{"formula": "Al2O3 (fibre, 250 um diameter, along its axis)", "source": "measured", "Young's modulus [GPa]": 382.2}
{"formula": "SiC (platelet)", "source": "measured", "Young's modulus [GPa]": 480}